According to lab measurements, ZnO (P63mc, wurtzite, approximate; bulk, a-axis oriented, 50 nm plastic depth, along a) has a nanoindentation hardness of 2 GPa.
In the laboratory, BiFeO3 (film, rhombohedral, polycrystalline film, averaged over 60-90 nm depth) shows a nanoindentation hardness of 5.9 GPa.